Experimental results

[lab-measured] K0.6NbSe2 (K content approximate): unit cell = a = 3.48 Å
[lab-measured] Mn2Au (I4/mmm, MoSi2 type): unit cell = a = 3.35 Å
[lab-measured] TiCo2 (Fd-3m, C15): unit cell = a = 6.74 Å
[lab-measured] Ba(Sr0.5Os0.5)O3 (tetragonal): unit cell = a = 8.43 Å, c = 8.72 Å
[lab-measured] CuF2 (monoclinic): unit cell = a = 3.3 Å, b = 4.56 Å, c = 4.61 Å
[lab-measured] Cu1.97La6Si2S14 (hexagonal, 100 K): unit cell = a = 10.323 Å, c = 5.799 Å
[lab-measured] Ag0.50Er3GeS7 (hexagonal): unit cell = a = 9.692 Å, c = 5.831 Å
[lab-measured] Ca19Mg(Al10Mg2)Si18O68(OH)10 (P4/n, magnesiovesuvianite): unit cell = a = 15.503 Å, c = 11.786 Å
[lab-measured] NiSe1.175 (P63/mmc, powder, NiAs type, 293 K): unit cell = a = 3.628 Å, c = 5.304 Å
[lab-measured] ZnRh2O4 (Fd-3m, spinel): unit cell = a = 8.52 Å
[lab-measured] Pb2Cu(AsO4)(CrO4)(OH) (fornacite, P21/c setting): unit cell = a = 8.022 Å, b = 5.906 Å, c = 17.564 Å
[lab-measured] Ag0.93Cu1.07S (hexagonal (II), 373 K): unit cell = a = 4.138 Å, c = 7.105 Å